{"formula": "TiO2 (P42/mnm, rutile)", "source": "experimental", "heat of fusion [kJ/mol]": 66.944}
{"formula": "KCl", "source": "experimental", "heat of fusion [kJ/mol]": 26.3}
{"formula": "CdTe", "source": "experimental", "heat of fusion [kJ/mol]": 43.5}
{"formula": "RbCl", "source": "experimental", "heat of fusion [kJ/mol]": 23.7}
{"formula": "Fe3C (β)", "source": "experimental", "heat of fusion [kJ/mol]": 51.46}
{"formula": "K2Si4O9", "source": "experimental", "heat of fusion [kJ/mol]": 48.95}
{"formula": "HBr (solid)", "source": "experimental", "heat of fusion [kJ/mol]": 2.405}
{"formula": "Sm (γ)", "source": "experimental", "heat of fusion [kJ/mol]": 8.619}
{"formula": "Cd0.6Cu0.4 (δ)", "source": "experimental", "heat of fusion [kJ/mol]": 9.55}
{"formula": "Eu", "source": "experimental", "heat of fusion [kJ/mol]": 9.1}
{"formula": "NaF", "source": "experimental", "heat of fusion [kJ/mol]": 33.35}
{"formula": "Cd (hcp)", "source": "experimental", "heat of fusion [kJ/mol]": 6.39}
{"formula": "TiBr4", "source": "experimental", "heat of fusion [kJ/mol]": 13}
{"formula": "NaI", "source": "experimental", "heat of fusion [kJ/mol]": 24}
{"formula": "Sr", "source": "experimental", "heat of fusion [kJ/mol]": 7.4308}
{"formula": "XeF6 (solid)", "source": "experimental", "heat of fusion [kJ/mol]": 5.74}
{"formula": "LiOH", "source": "experimental", "heat of fusion [kJ/mol]": 21}
{"formula": "N2O (solid)", "source": "experimental", "heat of fusion [kJ/mol]": 6.534}
{"formula": "Na2S5", "source": "experimental", "heat of fusion [kJ/mol]": 31.67}
{"formula": "In (tetragonal)", "source": "experimental", "heat of fusion [kJ/mol]": 3.28}
{"formula": "K2SO4 (c,I)", "source": "experimental", "heat of fusion [kJ/mol]": 36.6}
{"formula": "Tb (cI)", "source": "experimental", "heat of fusion [kJ/mol]": 10.79}
{"formula": "Kr (solid, at triple point)", "source": "experimental", "heat of fusion [kJ/mol]": 1.635}
{"formula": "Ar (solid)", "source": "experimental", "heat of fusion [kJ/mol]": 1.175}